Experimental results

Q: What defect level below the conduction band has been measured for SiC (P63mc, 6H, donor, second cubic site, for N)?
A: 142 meV.